formula & method & formation enthalpy [kJ/mol] \\
\hline
CdO (298 K) & experiment & -259 \\